Measured properties

formula	refractive index (measured)
KNbO3 (at 633 nm, greatest principal value)	2.329